## CuBGeSe4 (tetragonal, experimental density)
Experimental results
density: 4.47 g/cm³

## MgAl2O4 (Fd-3m, spinel, theoretical density)
Experimental results
density: 3.58 g/cm³

## SrFe0.5U0.5O3 (perovskite, from unit-cell volume)
Experimental results
density: 7.035 g/cm³

## GdCrO3 (perovskite, from unit-cell volume)
Experimental results
density: 7.662 g/cm³

## CaCO3 (Pnma, vaterite, orthorhombic cell, Pbnm setting)
Experimental results
density: 2.654 g/cm³

## NbAl3 (tetragonal, theoretical density)
Experimental results
density: 4.46 g/cm³

## NH4V(SO4)2(H2O)12 (alum)
Experimental results
density: 1.683 g/cm³

## CsTmSiS4 (orthorhombic, from X-ray cell)
Experimental results
density: 4.12 g/cm³